Values from experiment

## Ni (for Ni)
Measured results
activation energy of diffusion: 2.85 eV

## Ti (Im-3m, β, below about 1200 C, for P)
Measured results
activation energy of diffusion: 1.0451 eV

## CsCl (β, for Cl, 553 to 733 K)
Measured results
activation energy of diffusion: 1.27 eV

## In (for Tl, 323 to 428 K)
Measured results
activation energy of diffusion: 0.67215 eV